Experimental results

[lab-measured] Cu (electrolytic copper): melting point = 1080 °C
[lab-measured] GaPr2 (incongruent): melting point = 705 °C
[lab-measured] Yb3As4Se9 (congruent): melting point = 880 °C
[lab-measured] Os: melting point = 3030 °C